Measured properties

- ZnSiP2 (n-type, 1e17-1e18 cm-3): electron mobility (measured) 100 cm²/(V s)